Laboratory data

[measured] I (sublimation enthalpy to monatomic gas at 298 K, 298 K): cohesive energy = 1.117 eV per atom
[measured] Au (0 K): cohesive energy = 3.56 eV per atom
[measured] Cs: cohesive energy = 0.81 eV per atom
[measured] K (sublimation enthalpy): cohesive energy = 0.93 eV per atom
[measured] I (enthalpy of atomisation at 298 K, 298 K): cohesive energy = 1.108 eV per atom
[measured] Ar (solid): cohesive energy = 0.08 eV per atom
[measured] NiI2: cohesive energy = 2.48 eV per atom
[measured] Hg (solid, sublimation energy at 0 K, 0 K): cohesive energy = 0.671 eV per atom
[measured] Ta (0 K): cohesive energy = 8.1 eV per atom
[measured] I (at 298.15 K or the melting point, whichever is lower): cohesive energy = 1.11 eV per atom
[measured] Rh (heat of sublimation): cohesive energy = 5.77 eV per atom
[measured] Re (hcp): cohesive energy = 8.03 eV per atom
[measured] Pd: cohesive energy = 3.94 eV per atom
[measured] BaO (atomization enthalpy at 298 K, from measured heats, 298 K): cohesive energy = 5.12 eV per atom
[measured] Ag (sublimation energy): cohesive energy = 2.95 eV per atom
[measured] Fe2O3: cohesive energy = 4.98 eV per atom
[measured] Pr2O3 (0 K): cohesive energy = 6.8197 eV per atom
[measured] K: cohesive energy = 0.95 eV per atom
[measured] Li (0 K): cohesive energy = 1.58 eV per atom
[measured] Ni (sublimation energy): cohesive energy = 4.4 eV per atom
[measured] InAs (F-43m, zincblende): cohesive energy = 3.15 eV per atom
[measured] Si (bulk 3D crystal): cohesive energy = 4.64 eV per atom
[measured] Bi (heat of sublimation at 298 K, 298 K): cohesive energy = 2.17 eV per atom
[measured] Ca (heat of atomization): cohesive energy = 1.85 eV per atom
[measured] MgTe: cohesive energy = 2.86 eV per atom
[measured] Cs (Im-3m, bcc, enthalpy of sublimation): cohesive energy = 0.82 eV per atom
[measured] Rb2S: cohesive energy = 2.75 eV per atom
[measured] GaAs: cohesive energy = 3.35 eV per atom
[measured] Tb: cohesive energy = 4.1 eV per atom
[measured] Ag (sublimation energy): cohesive energy = 2.84 eV per atom
[measured] Se (hexagonal): cohesive energy = 2.25 eV per atom
[measured] Na (Im-3m, bcc, 298 K): cohesive energy = 1 eV per atom